Experimental results

compound	refractive index (measured)
Al (film, at 550 nm, indicative, varies with preparation)	0.83
NaAl(SO4)2(H2O)12 (at 431 nm, alum, 290 to 301 K)	1.4
MnBO3H (at 589 nm, sussexite, greatest principal value)	1.7
NbSi2 (P6222, at 619.9 nm, C40, in the basal plane)	4.4
CsI (film, at 500 nm)	1.7
Mg2PO4(OH) (at 589 nm, holtedahlite)	1.6
HfS2	2.5
BaCl2(H2O)2 (P21/c, at 589 nm, monoclinic, least principal value)	1.6
Zn2(AsO4)(OH) (at 589 nm, adamite, natural, Mapimi, Mexico, greatest principal value)	1.8
Se (at 560 nm, along c)	4.5
(NH4)2Mg(SO4)2(H2O)6 (P21/c, at 589 nm, boussingaultite, artificial crystals, greatest principal value)	1.5
MoSi2 (I4/mmm, at 590.4 nm, C11b, in the basal plane)	4.7
AgAsS2 (at 671 nm, trechmannite, in the basal plane)	2.6
KBrO3 (at 589 nm, rhombohedral, along c)	1.5
Mg3Si2O5(OH)4 (Cm, at 589 nm, antigorite, middle principal value)	1.6
CsCl (at 226 nm)	1.8
TlGa(SO4)2(H2O)12 (at 656 nm, alum, 283 to 293 K)	1.5
KH2PO4 (at 633 nm, listed as n0)	1.5
C (at 656.3 nm, diamond)	2.4
LaF3 (tysonite)	1.6
Cu(UO2)2(PO4)2(H2O)8 (P4/nmm, at 440 nm, metatorbernite, in the basal plane)	1.6
K2CrO4 (at 656 nm, orthorhombic, middle principal value)	1.7
CaTiOSiO4 (at 589 nm, titanite, middle principal value)	2
BaF2 (approximate, over main infrared transmission range)	1.4
Na3AlF6 (film, at 2500 nm, indicative, varies with preparation)	1.4
NaCa2Al5Si5O20(H2O)6 (at 589 nm, thomsonite, least principal value)	1.5
CoSiF6(H2O)6 (at 656 nm, in the basal plane)	1.4
PbF2 (at 1000 nm)	1.7
KH2PO4 (at 404.656 nm, tetragonal, along c)	1.5
CaZn5Fe2(AsO4)6(H2O)14 (at 589 nm, middle principal value)	1.6
Se (at 633 nm, along c)	4.7
Mg3Si4O10(OH)2 (at 589 nm, talc, single value for birefringent mineral)	1.5